Measured properties

Experiment gives PbZr0.45Ti0.55O3 (film, epitaxial, sputtered, on Pt on MgO, along [001]) a static permittivity of 400. Experiments find that SiC (3C, 298 K) has a static permittivity of 9.7. Experiments find that CdTe (300 K) has a static permittivity of 11. Experiment gives AgInTe2 (298 K) a static permittivity of 16. Experiment gives K0.399Na0.551Li0.05Nb0.95Sb0.05O3 (ceramic) a static permittivity of 1410. Experiment gives KCl (293 K) a static permittivity of 4.9. Experiments find that Al2SiO4F2 (topaz, at 75 cm wavelength, along c) has a static permittivity of 6.3. Experiments find that Ba5LaTi2Nb3O18 (ceramic, at microwave frequencies) has a static permittivity of 57. Experiments find that KH2AsO4 (constant stress (unclamped), in the basal plane) has a static permittivity of 54. Experiments find that MgAl2O4 (Fd-3m, spinel, at 1 MHz) has a static permittivity of 8.2. Experiment gives LiNbO3 (at 94 GHz, in the basal plane) a static permittivity of 45. Experiments find that RbCl has a static permittivity of 5. Experiments find that Y2BaCu0.2Ni0.8O5 (ceramic, at 12.8 GHz) has a static permittivity of 14. Experiments find that NH4H2PO4 (tetragonal (-42m), along c) has a static permittivity of 15. Experiments find that PbZrO3 (perovskite) has a static permittivity of 250. Experiments find that CaLa3NdTi4O15 (ceramic, at microwave frequencies) has a static permittivity of 43. Experiments find that ZnO has a static permittivity of 8.1. Experiments find that Al2O3 (ceramic, at 912 MHz, sintered, density 3.85 g/cm3, 372 K) has a static permittivity of 9.3. Experiment gives GaN (P63mc, wurtzite, in the basal plane) a static permittivity of 9.3. Experiments find that ZnO (P63mc, wurtzite, constant stress, along a) has a static permittivity of 9.3. Experiment gives SrWO4 (I41/a, ceramic, scheelite, at microwave frequency) a static permittivity of 8.1. Experiments find that Si (amorphous) has a static permittivity of 12. Experiment gives Pb(Mg0.2467Nb0.4933Ti0.26)O3 a static permittivity of 643. Experiments find that NaCl (293 K) has a static permittivity of 6.1. Experiments find that Ba2NaNb5O15 (orthorhombic, at 1 kHz, grown from stoichiometric melt, along c, 298 K) has a static permittivity of 40. Experiments find that Pb0.7Ca0.3TiO3 (film, perovskite, sputtered, along polarisation direction) has a static permittivity of 270. Experiments find that Ge (at 10 GHz) has a static permittivity of 17. Experiments find that SrTiO3 (298 K) has a static permittivity of 247. Experiments find that CaTiO3 (film, crystalline film on carbon electrode, CET 1.13 nm) has a static permittivity of 105. Experiments find that Pb(Ti0.48Zr0.52)O3 (ceramic, poled, along poling axis, constant strain (clamped)) has a static permittivity of 399. Experiments find that Sr2YSbO6 (tetragonal, at 1 MHz) has a static permittivity of 11. Experiment gives BeAl2O4 (chrysoberyl) a static permittivity of 8.9.